KBr (NaCl type, for K-Br) by measurement -> bond length 3.29 Å
UO3 (Pm-3m, δ (ReO3 type), regular octahedral, crystal composition UO2.8, for U-O) by measurement -> bond length 2.07 Å